Experimental results

Measurements on SrCrO3 (perovskite, 300 K) yield a resistivity of 400 μΩ cm.
By experiment, one obtains for Ga (pure sample, 273 K) a resistivity of 14 μΩ cm.
By experiment, one obtains for Rb (electrical conductivity) a resistivity of 12.81 μΩ cm.
By experiment, one obtains for Tb (293 K) a resistivity of 111 μΩ cm.
Measurements on Be (P63/mmc, α, hcp, along c, 298 K) yield a resistivity of 3.54 μΩ cm.
By experiment, one obtains for Cu (electrical conductivity, rounded value, 298 K) a resistivity of 1.7 μΩ cm.
By experiment, one obtains for Ni (printed as conductivity) a resistivity of 6.67 μΩ cm.
Measurements on Mn (γ, 273 K) yield a resistivity of 39.2 μΩ cm.
Measurements on In (polycrystal, 373.2 K) yield a resistivity of 12.1 μΩ cm.
By experiment, one obtains for Al (polycrystal, conductivity, annealed, 99.991% pure, 293 K) a resistivity of 2.64 μΩ cm.
By experiment, one obtains for NdFeAsO (300 K) a resistivity of 3300 μΩ cm.
By experiment, one obtains for Be (polycrystal, hexagonal, annealed near 1000 K, total resistivity, 293 K) a resistivity of 3.2 μΩ cm.
Measurements on Ni2Si (δ) yield a resistivity of 22 μΩ cm.
Measurements on Ta (bcc, 1273 K) yield a resistivity of 54 μΩ cm.
Measurements on U (polycrystal, residual resistivity subtracted, 150 K) yield a resistivity of 14 μΩ cm.
Measurements on Zr (reactor grade 702, commercial purity, 298 K) yield a resistivity of 39.7 μΩ cm.
Measurements on Rb (ideal, residual resistivity subtracted, 273 K) yield a resistivity of 11.25 μΩ cm.
Measurements on C (graphite, in the basal plane) yield a resistivity of 43.5 μΩ cm.
Measurements on Ta (400 K) yield a resistivity of 18.21 μΩ cm.
By experiment, one obtains for Ag (residual resistivity subtracted, 200 K) a resistivity of 1 μΩ cm.
By experiment, one obtains for Na (bcc) a resistivity of 4.59 μΩ cm.
By experiment, one obtains for VB2 (hexagonal) a resistivity of 38 μΩ cm.
Measurements on W (conductivity, approximate, 293 K) yield a resistivity of 5.56 μΩ cm.
Measurements on Zr (P63/mmc, hcp, 800 K) yield a resistivity of 113 μΩ cm.
By experiment, one obtains for TaB2 (298 K) a resistivity of 33 μΩ cm.
By experiment, one obtains for Y (P63/mmc, hcp, 973 K) a resistivity of 169.5 μΩ cm.
By experiment, one obtains for Al (bulk metal standard value, 293 K) a resistivity of 2.73 μΩ cm.
By experiment, one obtains for Zr a resistivity of 44.1 μΩ cm.
By experiment, one obtains for Nd (hcp, 298 K) a resistivity of 64 μΩ cm.
By experiment, one obtains for Pt0.949Ir0.051 a resistivity of 19 μΩ cm.
Measurements on Co (electrical conductivity, 298 K) yield a resistivity of 5.56 μΩ cm.
By experiment, one obtains for Cu0.970Pd0.030 (polycrystal, 273 K) a resistivity of 4.21 μΩ cm.